Values from experiment

Q: What unit cell has been measured for BaCa0.5W0.5O3 (perovskite, doubled cell)?
A: a = 8.39 Å.

Task: give the experimental result for Cr0.2Cu0.2S4Sn1.8 (Fd-3m, spinel).
Answer: unit cell a = 10.29 Å

Task: give the experimental result for TbZn (Pm-3m, CsCl type, 298 K).
Answer: unit cell a = 3.58 Å

Task: give the experimental result for Nb (graphically interpolated, 293 K).
Answer: unit cell a = 3.3 Å

Task: give the experimental result for Ba8CoRh6O21 (2H-perovskite related, hexagonal axes, composite superspace description).
Answer: unit cell a = 10.04 Å

Q: What unit cell has been measured for Be2SiO4 (R-3, H1_3 type)?
A: a = 12.46 Å, c = 8.24 Å.

Task: give the experimental result for K2CrO4 (oP28).
Answer: unit cell a = 5.92 Å

Q: What unit cell has been measured for BeB12 (powder, tetragonal, filled boron-I type)?
A: a = 8.8 Å, c = 5.08 Å.

Task: give the experimental result for SiO2 (β-quartz).
Answer: unit cell a = 5.01 Å, c = 5.47 Å

Task: give the experimental result for BaZnF4 (A21am setting, polar axis a).
Answer: unit cell a = 5.84 Å, b = 14.56 Å, c = 4.21 Å

Q: What unit cell has been measured for Ca3Al2(SiO4)3 (grossularite)?
A: a = 11.85 Å.

Task: give the experimental result for Mg3Ce (Fm-3m, BiF3 type).
Answer: unit cell a = 7.46 Å

Q: What unit cell has been measured for CaBeF4 (I41/amd, zircon type)?
A: a = 6.9 Å, c = 6.07 Å.

Q: What unit cell has been measured for TaS2 (P-3m1, 1T)?
A: c = 5.85 Å.

Task: give the experimental result for V2B3 (orthorhombic).
Answer: unit cell a = 3.06 Å, b = 18.4 Å, c = 2.98 Å

Q: What unit cell has been measured for AmAlO3 (trigonal perovskite, hexagonal axes)?
A: a = 5.34 Å.